Experimental results

| compound | longitudinal speed of sound [km/s], experimental |
|---|---|
| BeAl2O4 (olivine, Hill average from single-crystal constants, 298 K) | 11.011 |
| Mg1.86Fe0.14SiO4 (Pnma, olivine) | 8.42 |